Measured properties

composition, source, transition pressure [GPa]
"ThSe (Fm-3m, NaCl type, to CsCl type (coordination 6 to 8))", experimental, 15
"La (La-IV, hR24, to La-V, fcc, 298 K)", experimental, 60
"Rb (Im-3m, bcc, to fcc (Rb II), 298 K)", experimental, 7
"HfO2 (ortho I, to cotunnite-type ortho II, on compression, kinetically hindered, 298 K)", experimental, 26
"Sc (incommensurate host-guest tI10.6, to an unidentified structure, 298 K)", experimental, 104
"UAs (Fm-3m, NaCl type, to CsCl type (coordination 6 to 8))", experimental, 20
"Nb2O5 (to amorphous, oxide simultaneously reduced, 300 K)", experimental, 19.2
"Bi (R-3m, Bi-I (hR6-As type), to Bi-II, monoclinic mC4, 298 K)", experimental, 2.6
"Ba (I, to phase II, 298 K)", experimental, 5.53
"P (black, reversible, 298 K)", experimental, 4.9033
"GaN (P63mc, wurtzite, to rock-salt, onset on uploading)", experimental, 37
"Si (I41/amd, beta-tin, to primitive hexagonal)", experimental, 15